formula	resistivity (lab-measured) [μΩ cm]
Ca (78.2 K)	0.63